Laboratory data

- CuFe2S3 (cubanite, isothermal, pressure derivative assumed 4): bulk modulus (experimental) 55.3 GPa
- Cr (298 K): bulk modulus (experimental) 160 GPa
- Sr (0 K): bulk modulus (experimental) 12.4 GPa
- HgI2 (tetragonal, adiabatic, Hill average of single-crystal elastic constants, 293 K): bulk modulus (experimental) 15.08 GPa
- K2ReCl6: bulk modulus (experimental) 16.1 GPa
- InP (cubic): bulk modulus (experimental) 71 GPa
- Ge (Fd-3m, diamond, 300 K): bulk modulus (experimental) 74 GPa
- CaF2 (fluorite, isothermal, 194.15 K): bulk modulus (experimental) 85.18 GPa
- GaN: bulk modulus (experimental) 195 GPa
- GaAs: bulk modulus (experimental) 75.5 GPa
- Mg2SiO4 (spinel, adiabatic, Voigt-Reuss-Hill average, 298 K): bulk modulus (experimental) 184 GPa
- NaF (6-coordinated): bulk modulus (experimental) 46.4 GPa